In the laboratory, Al (at normal volume (V/V0 = 1)) shows a Grüneisen parameter of 2.13.
According to lab measurements, Al has a Grüneisen parameter of 2.34.
According to lab measurements, Al (Fm-3m, fcc, 298 K) has a Grüneisen parameter of 2.16.
According to lab measurements, SrO (Fm-3m, NaCl structure) has a Grüneisen parameter of 1.68.
In the laboratory, CsCl (Pm-3m, CsCl structure, high-temperature limit) shows a Grüneisen parameter of 2.06.
According to lab measurements, RbI (Fm-3m, rock salt, 300 K) has a Grüneisen parameter of 1.447.
In the laboratory, YBa2Cu3O7 (average value) shows a Grüneisen parameter of 3.1.
In the laboratory, Fe shows a Grüneisen parameter of 1.8.
In the laboratory, K shows a Grüneisen parameter of 1.25.
In the laboratory, Cu (373 K) shows a Grüneisen parameter of 2.1.
In the laboratory, KI (lattice part, limit T near 0 K, as -dlnTheta0/dlnV) shows a Grüneisen parameter of 0.28.
In the laboratory, NaCl (Fm-3m, rock salt, from expansion, bulk modulus and heat capacity, 300 K) shows a Grüneisen parameter of 1.551.
In the laboratory, NaCl (high-temperature limit) shows a Grüneisen parameter of 1.57.
According to lab measurements, Ta (298 K) has a Grüneisen parameter of 1.7.
According to lab measurements, KF has a Grüneisen parameter of 1.52.
In the laboratory, MgAl2O4 (Fd-3m, spinel, thermodynamic, with Hill average bulk modulus, 298 K) shows a Grüneisen parameter of 1.403.
According to lab measurements, CdF2 (Fm-3m, CaF2 structure, thermodynamic) has a Grüneisen parameter of 2.2.
In the laboratory, CsCl (CsCl type, 140 K) shows a Grüneisen parameter of 2.1.
In the laboratory, K (bcc) shows a Grüneisen parameter of 1.3.
According to lab measurements, Cu2O (cubic, from measured expansion, bulk modulus and heat capacity, 293 K) has a Grüneisen parameter of 0.223.
According to lab measurements, CO (Pa-3, α, 10 K) has a Grüneisen parameter of 2.9.
According to lab measurements, Ge has a Grüneisen parameter of 0.7.
In the laboratory, MnF2 (P42/mnm, rutile, thermodynamic, from Hill average bulk modulus, 298 K) shows a Grüneisen parameter of 0.63.
According to lab measurements, CaCO3 (R-3c, calcite, thermodynamic, with Hill average bulk modulus, 298 K) has a Grüneisen parameter of 0.556.